Values from experiment

formula	melting point (experimental) [°C]
SnBr4	30
P (yellow)	44
Ta (Im-3m, bcc)	3030
Al2Fe	1170
Na4B2O5	641
K3Er(SO4)3 (incongruent)	930
CaCl2(H2O)6 (melts with decomposition)	30
Al2O3 (α, indicative value)	2050
BrF3 (solid)	9
InMnCl3 (β, incongruent)	390
CoSb (approximate)	1190
AlAs (F-43m, zincblende)	1740
RuO4 (yellow modification)	25
RaCl2 (approximate)	900
Cr2O3 (hexagonal)	2300
La2Ni7 (incongruent, peritectic to LaNi5 and liquid)	995
MoO2Cl2	170
NbBe12 (incongruent)	1670
HIO4(H2O)2 (monoclinic)	122
LiNH2 (approximate)	374
RbBr (Fm-3m, NaCl type)	681
Co (approximate, rounded value)	1500
BaZrSi3O9 (melts with formation of BaSi2O5 and ZrSiO4)	1450
Y2O3 (Eu-doped)	2410